Measured properties

compound & method & density [g/cm³] \\
\hline
LiAlSi2O6 (alpha spodumene) & experiment & 3.13 \\
CuDyPbS3 (orthorhombic, calculated from X-ray cell) & experiment & 6.84 \\
Nd4Ge3S12 (R3c, rhombohedral R3c) & experiment & 4.59 \\
AgPb3MnSb5S12 (uchucchacuaite, orthorhombic, calculated from X-ray cell) & experiment & 5.61 \\
MgSiO3 (protoenstatite, 293 K) & experiment & 3.1 \\
Si (diamond cubic, 293 K) & experiment & 2.33 \\
NdB6 (cubic, theoretical density) & experiment & 4.95 \\
P (red IV) & experiment & 2.31 \\
BN (amorphous) & experiment & 2.28 \\
Y3Al5O12 (garnet, Cr-doped, Czochralski grown) & experiment & 4.55 \\
Pu (δ, face-centred cubic, 593 K) & experiment & 15.92 \\
VBr2 (P-3m1) & experiment & 4.61 \\
BiOCl (P4/nmm, bismoclite, calculated from unit cell) & experiment & 7.76 \\
Na2Fe5Si8O22(OH)2 (C2/m, riebeckite, 298 K) & experiment & 3.407 \\
Co0.5Fe0.5As2 (Pnnm, safflorite, marcasite type, 299 K) & experiment & 7.461 \\
Ga2Se & experiment & 5.024 \\